In the laboratory, Be shows a density of 1.8 g/cm³.
According to lab measurements, Pb5(AsO4)3Cl (P63/m, mimetite, apatite type) has a density of 7.24 g/cm³.
In the laboratory, Si3N4 (ceramic, hot isostatically pressed, average of commercial grades) shows a density of 3.2 g/cm³.
In the laboratory, Cu (electrolytic copper, 99.9% purity) shows a density of 8.904 g/cm³.
In the laboratory, FePO4(H2O)2 (given as specific gravity) shows a density of 2.87 g/cm³.
In the laboratory, B4C (nominal composition, boron carbide) shows a density of 2.52 g/cm³.
According to lab measurements, Hg2ClO (C2/c, terlinguaite) has a density of 9.31 g/cm³.
According to lab measurements, Au0.572Ag0.378Pt0.050 has a density of 16.1 g/cm³.
In the laboratory, MgO (Fm-3m, periclase, given as specific gravity) shows a density of 3.58 g/cm³.
According to lab measurements, Cu9Fe9S16 (P-42m, mooihoekite, calculated from unit cell) has a density of 4.37 g/cm³.
In the laboratory, Y2Pb(SiS4)2 shows a density of 3.944 g/cm³.
According to lab measurements, EuCl2 (Pnma, PbCl2 type, 298 K) has a density of 4.856 g/cm³.